Experiments find that Tb (α) has a Curie temperature of 221 K.
Experiment gives Pr2Fe14B a Curie temperature of 566 K.
Experiment gives Eu0.74Ba0.26S a Curie temperature of 7.19 K.
Experiments find that Gd2Fe14B has a Curie temperature of 652 K.
Experiment gives Eu2In (first-order magnetoelastic transition) a Curie temperature of 55 K.
Experiment gives Mn4N a Curie temperature of 752 K.
Experiments find that SmFe10SiC0.5 (I41/amd, polycrystal, filled BaCd11 type) has a Curie temperature of 460 K.
Experiments find that Fe56Mn24B20 (amorphous) has a Curie temperature of 162 K.
Experiment gives Sm0.55Sr0.45MnO3 (minimum of dχ/dT at 8 kHz; ferromagnetic clusters in magnetically inhomogeneous sample) a Curie temperature of 126 K.
Experiment gives CoFe2O4 (ceramic) a Curie temperature of 784 K.
Experiments find that Cs2CuF4 has a Curie temperature of 9.8 K.
Experiments find that La0.65Pb0.35MnO3 has a Curie temperature of 335 K.
Experiments find that Pd0.9972Fe0.0028 has a Curie temperature of 9.5 K.
Experiment gives Fe0.7Hf0.3 a Curie temperature of 591 K.
Experiment gives GdNi a Curie temperature of 71 K.
Experiments find that Fe1.8Ni0.2P has a Curie temperature of 376 K.
Experiments find that Fe80Mn10Zr10 (amorphous) has a Curie temperature of 195 K.
Experiment gives Li0.43Ni0.57O (rhombohedral, approximate, partially ordered Li and Ni) a Curie temperature of 200 K.
Experiment gives GdNi5 a Curie temperature of 32 K.
Experiments find that ErRh4B4 (tetragonal) has a Curie temperature of 0.9 K.
Experiment gives Mn4.5Fe0.5Ge3 a Curie temperature of 318 K.
Experiment gives La0.7Ca0.3MnO3 (perovskite) a Curie temperature of 220 K.
Experiments find that Au2MnAl has a Curie temperature of 220 K.
Experiment gives GdCo0.6Al1.4 a Curie temperature of 82 K.